Laboratory data

Al2O3 by measurement -> heat of fusion 118 kJ/mol
P (yellow) by measurement -> heat of fusion 0.65 kJ/mol
K2CO3 by measurement -> heat of fusion 28 kJ/mol
LiCl by measurement -> heat of fusion 20 kJ/mol
LaI3 by measurement -> heat of fusion 56 kJ/mol
K3PO4 by measurement -> heat of fusion 37 kJ/mol
KF by measurement -> heat of fusion 28 kJ/mol
SnBr4 by measurement -> heat of fusion 11 kJ/mol
NiCl2 by measurement -> heat of fusion 71 kJ/mol
Th by measurement -> heat of fusion 14 kJ/mol
CsNO2 by measurement -> heat of fusion 11 kJ/mol
Ga by measurement -> heat of fusion 5.5 kJ/mol